- Ti (α, 300 K): shear modulus (measured) 43.6 GPa
- InP (F-43m, zincblende, isotropic polycrystal average): shear modulus (measured) 36.5 GPa
- Zr0.87Ce0.13O2 (P42/nmc, ceramic, tetragonal, 95% dense): shear modulus (measured) 64.47 GPa
- Ru: shear modulus (measured) 193 GPa
- Pb (polycrystal, rolled, chemical lead, 298 K): shear modulus (measured) 4.8 GPa
- Mg65Cu25Tb10 (amorphous): shear modulus (measured) 19.6 GPa
- Ag (polycrystal): shear modulus (measured) 26.69 GPa
- Zn (P63/mmc, hcp): shear modulus (measured) 38.6 GPa